Laboratory data

[experimental] BaSO4 (barite, 298 K): density = 4.4 g/cm³
[experimental] NH4Al(SO4)2(H2O)12 (Pa-3, alum, specific gravity): density = 1.7 g/cm³
[experimental] Bi2S3 (orthorhombic, 298 K): density = 6.8 g/cm³
[experimental] HgAl2S4 (Fd-3m, spinel, metastable high-pressure phase): density = 4.7 g/cm³
[experimental] Mo (500 K): density = 10 g/cm³
[experimental] Mg(OH)2 (given as specific gravity): density = 2.4 g/cm³
[experimental] Mg2Sn (415 K): density = 3.5 g/cm³
[experimental] RbI (Fm-3m, rock salt, 295 K): density = 3.6 g/cm³
[experimental] CuSiF6(H2O)6: density = 2.2 g/cm³
[experimental] CaMg(CO3)2 (R-3, powder, dolomite, X-ray density, unshocked natural sample): density = 2.9 g/cm³
[experimental] BaTiSi3O9 (benitoite, natural mineral, from specific gravity): density = 3.6 g/cm³
[experimental] Fe3O4 (Fd-3m, magnetite, specific gravity of natural mineral): density = 5.2 g/cm³
[experimental] BiOCl (298 K): density = 7.7 g/cm³
[experimental] BaSm4(SiO4)3Se (hexagonal, calculated from X-ray cell, 153 K): density = 6.3 g/cm³
[experimental] BPO4 (I-4, high-cristobalite type): density = 2.8 g/cm³
[experimental] Ti3Al (P63/mmc, α2, DO19): density = 4.3 g/cm³